With an energy gap of about 0.6 eV, Cr2Ge2Te6 is a semiconductor.

It takes 2.16 eV to lift an electron across the energy gap of CsInTe2.